Experimental results

- Gd3Ga5O12 (undoped): thermal conductivity (experimental) 8 W/(m K)
- Ni3B: thermal conductivity (experimental) 42 W/(m K)
- Ti (polycrystal, 1273 K): thermal conductivity (experimental) 22 W/(m K)
- SiC (CVD material): thermal conductivity (experimental) 300 W/(m K)